Task: give the experimental result for Rb.
Answer: pressure derivative of the bulk modulus 3.6

Task: give the experimental result for CsI (Pm-3m, CsCl type, adiabatic modulus, 286 K).
Answer: pressure derivative of the bulk modulus 5.5

Q: What pressure derivative of the bulk modulus has been measured for Sn (8-coordinate, high-pressure phase)?
A: 5.5.

Q: What pressure derivative of the bulk modulus has been measured for CaMgSi2O6 (C2/c, diopside, isothermal, 298 K)?
A: 3.8.

Task: give the experimental result for SiO2 (amorphous, isothermal, 298 K).
Answer: pressure derivative of the bulk modulus -5.9

Task: give the experimental result for Mg3.38Al1.24Si3.38O12 (garnet (pyrope-majorite), isothermal).
Answer: pressure derivative of the bulk modulus 4.9

Q: What pressure derivative of the bulk modulus has been measured for NaCl (Fm-3m, NaCl structure, isothermal pressure derivative of adiabatic modulus, 298 K)?
A: 5.3.

Task: give the experimental result for NaCl.
Answer: pressure derivative of the bulk modulus 5.2

Task: give the experimental result for RbMnF3 (Pm-3m, perovskite (cubic), isothermal modulus, 295 K).
Answer: pressure derivative of the bulk modulus 4.9

Q: What pressure derivative of the bulk modulus has been measured for AgCl0.195Br0.805 (Fm-3m, rock salt, adiabatic modulus, 298 K)?
A: 6.8.

Q: What pressure derivative of the bulk modulus has been measured for MgO (Fm-3m, rock salt, adiabatic modulus, 298 K)?
A: 4.2.

Q: What pressure derivative of the bulk modulus has been measured for CaF2 (fluorite, isothermal, 295.5 K)?
A: 6.2.

Q: What pressure derivative of the bulk modulus has been measured for Al2O3 (R-3c, powder, corundum, ruby)?
A: 5.

Task: give the experimental result for SrTiO3 (Pm-3m, cubic perovskite, adiabatic).
Answer: pressure derivative of the bulk modulus 5.7

Q: What pressure derivative of the bulk modulus has been measured for Ni2Si (Pnma, Pbnm, third-order Birch-Murnaghan fit to 75 GPa)?
A: 4.5.

Q: What pressure derivative of the bulk modulus has been measured for CsAl(SO4)2(H2O)12 (cubic, adiabatic modulus, 298 K)?
A: 6.

Q: What pressure derivative of the bulk modulus has been measured for KCl (adiabatic, from low-pressure elastic constants)?
A: 5.3.